Values from experiment

compound, source, breakdown field [MV/cm]
"Al2O3 (film, ALD film on GaAs)", measured, 10